Reported measurements

As measured, LuPo (Fm-3m, NaCl type, 298 K) is found to have a unit cell of a = 6.159 Å.
As measured, CuAl2O4 (Fd-3m, H1_1 (spinel type)) is found to have a unit cell of a = 8.09 Å.
As measured, Nb2SnC (MAX phase) is found to have a unit cell of a = 3.24 Å, c = 13.8 Å.
Cu3AsS4 was studied experimentally, and its unit cell equals c = 6.18 Å.
As measured, La2LiGe6 (La2AlGe6 type) is found to have a unit cell of a = 8.362 Å, b = 8.864 Å, c = 10.838 Å.
Mg3BN3 (hexagonal, Mg3BN3(I), low-pressure phase) was studied experimentally, and its unit cell equals a = 3.545 Å.
TeO2 (tellurite) was studied experimentally, and its unit cell equals a = 5.59 Å, c = 5.5 Å.
FeS2 (marcasite) was studied experimentally, and its unit cell equals a = 4.44 Å, b = 5.39 Å, c = 3.37 Å.
As measured, BaEu2Mn2O7 (P42/mnm, tetragonal) is found to have a unit cell of a = 5.52 Å, c = 20.15 Å.
As measured, ZnMoTeO6 (orthorhombic) is found to have a unit cell of c = 8.911 Å.
Cd(PO3)2 (high-temperature form) was studied experimentally, and its unit cell equals a = 7.428 Å, b = 7.36 Å, c = 8.577 Å.
As measured, NdFeO3 (Pbnm setting) is found to have a unit cell of a = 5.453 Å, b = 5.584 Å, c = 7.768 Å.
K3B6O10Br (R3m) was studied experimentally, and its unit cell equals a = 10.115 Å, c = 8.859 Å.
As measured, KAl3Si3O10(OH)2 (muscovite 1M) is found to have a unit cell of a = 5.208 Å, b = 8.995 Å, c = 10.275 Å.
OsSb2 (loellingite) was studied experimentally, and its unit cell equals a = 5.937 Å.
As measured, PbTiO3 (tetragonal, 298 K) is found to have a unit cell of a = 3.905 Å, c = 4.152 Å.
PbFe12O19 (P63/mmc, magnetoplumbite, 298 K) was studied experimentally, and its unit cell equals a = 5.9 Å, c = 23.09 Å.
ErVB4 (YCrB4 type, 298 K) was studied experimentally, and its unit cell equals a = 5.979 Å.
Co7Mo6 (R-3m, μ (Fe7W6 type)) was studied experimentally, and its unit cell equals a = 4.762 Å, c = 25.615 Å.
U3O8 (orthorhombic) was studied experimentally, and its unit cell equals c = 4.141 Å.
LiGaGe (hexagonal) was studied experimentally, and its unit cell equals a = 4.17 Å, c = 6.78 Å.
As measured, ScCuSe2 is found to have a unit cell of a = 3.889 Å, c = 6.265 Å.
Zn(H2O)6SiF6 (J6_1 type) was studied experimentally, and its unit cell equals a = 9.33 Å, c = 9.65 Å.
NbP (I41md, β, NbAs type) was studied experimentally, and its unit cell equals a = 3.334 Å, c = 11.378 Å.